| formula | linear thermal expansion coefficient [10⁻⁶/K], lab-measured |
|---|---|
| Ti5Si3 (along a) | 5.1 |
| Ga0.26In0.74As0.60P0.40 | 5.4 |